Measured properties

When Al5Nb24Ti35V5Zr31 (bcc) is measured, the Vickers hardness is 325 kgf/mm².

When Ta (Im-3m, bcc, load 500 gf, 293 K) is measured, the Vickers hardness is 70 kgf/mm².

When Zn is measured, the Vickers hardness is 32 kgf/mm².

Researchers measured Zr0.92Er0.08O1.96 (polycrystal, tetragonal, arc-melted, 50 g load, nominal composition) and found that its Vickers hardness is 1700 kgf/mm².

Researchers measured MoB2 (HV 0.05 (50 gf load)) and found that its Vickers hardness is 2350 kgf/mm².

When Sn (film, plated) is measured, the Vickers hardness is 8 kgf/mm².

Researchers measured SiO2 (amorphous, fused silica, 50 g load) and found that its Vickers hardness is 910 kgf/mm².

Researchers measured Zr (P63/mmc, hcp, annealed, 298 K) and found that its Vickers hardness is 80 kgf/mm².

When NbN (HV 0.05, 50 gf load) is measured, the Vickers hardness is 1400 kgf/mm².

When Hf (polycrystal, hcp, annealed, 40 ppm oxygen) is measured, the Vickers hardness is 130 kgf/mm².

When CaF2 (fluorite, microhardness) is measured, the Vickers hardness is 200 kgf/mm².

Researchers measured TiN (film, PVD coating) and found that its Vickers hardness is 2200 kgf/mm².

Researchers measured TiN (film, 0.25 N load, 12 um film, reactive evaporation at 250 C, 0.25 Pa N2) and found that its Vickers hardness is 1000 kgf/mm².

When PtFe (P4/mmm, tetraferroplatinum, natural mineral, 100 g load) is measured, the Vickers hardness is 384 kgf/mm².

When Cu (film, electrodeposited) is measured, the Vickers hardness is 150 kgf/mm².

Researchers measured Mo0.841Hf0.159 (186 K) and found that its Vickers hardness is 624 kgf/mm².

Researchers measured FeMo and found that its Vickers hardness is 932 kgf/mm².

Researchers measured NbC (microhardness, HV 0.05 load) and found that its Vickers hardness is 2000 kgf/mm².

When Pt0.875Rh0.125 (298 K) is measured, the Vickers hardness is 80 kgf/mm².

Researchers measured Ti0.585N0.415 (film, as deposited, 5.0 um coating, compressive stress 1.62 GPa) and found that its Vickers hardness is 4900 kgf/mm².

When Cr (film, evaporated at 150 nm/min, substrate 50 C) is measured, the Vickers hardness is 775 kgf/mm².

Researchers measured WC (P-6m2, (0001) face, α-WC, 20 g load) and found that its Vickers hardness is 2500 kgf/mm².

Researchers measured WSi2 (I4/mmm, tetragonal, MoSi2 type, 100 g load) and found that its Vickers hardness is 1090 kgf/mm².

When TiB2 (P6/mmm, AlB2 type) is measured, the Vickers hardness is 3370 kgf/mm².